## Mg (0 K)
Measured results
shear modulus: 20.1 GPa

## Pt0.678Rh0.322 (20 wt% Rh, 1073 K)
Measured results
shear modulus: 74.1 GPa

## Ag (fcc, low-temperature limit)
Measured results
shear modulus: 31.84 GPa

## TiC (single-crystal shear modulus on the glide plane)
Measured results
shear modulus: 187 GPa

## Mg2Al4Si5O18 (ceramic, cordierite, bulk density 2.3 g/cm3, 0-1% water absorption)
Measured results
shear modulus: 48 GPa

## LiF (polycrystal, cubic, isotropic average from single-crystal data, 293 K)
Measured results
shear modulus: 48 GPa

## Al2O3 (ceramic, high purity)
Measured results
shear modulus: 162 GPa

## Ni (polycrystal, annealed, commercial purity)
Measured results
shear modulus: 76 GPa

## Th (fcc)
Measured results
shear modulus: 31 GPa

## TiO2 (P42/mnm, rutile)
Measured results
shear modulus: 111 GPa

## Cd (polycrystal, random orientation)
Measured results
shear modulus: 21.57 GPa

## Sn (cast)
Measured results
shear modulus: 18.4 GPa

## Ag (sqrt(C44(C11-C12)/2) from single-crystal constants, 300 K)
Measured results
shear modulus: 26.4 GPa

## Mg (P63/mmc, hcp)
Measured results
shear modulus: 17.2 GPa

## Mg2SiO4 (Pnma, olivine (forsterite))
Measured results
shear modulus: 81.6 GPa

## SiO2 (α-quartz, adiabatic, Hill average from single-crystal elastic constants, 293 K)
Measured results
shear modulus: 44.21 GPa

## Mg (80 K)
Measured results
shear modulus: 19.1 GPa

## Al (polycrystal, average value)
Measured results
shear modulus: 24 GPa

## Si (Fd-3m, diamond, along [100])
Measured results
shear modulus: 79 GPa

## Pu
Measured results
shear modulus: 45 GPa

## Fe2O3 (polycrystal, trigonal, isotropic average from single-crystal data, 293 K)
Measured results
shear modulus: 93 GPa

## Ce (γ, 99.93% purity, 293 K)
Measured results
shear modulus: 12.35 GPa

## Mg2SiO4 (polycrystal, β, 298 K)
Measured results
shear modulus: 107.7 GPa

## Ti3AlC2 (312 MAX phase)
Measured results
shear modulus: 124 GPa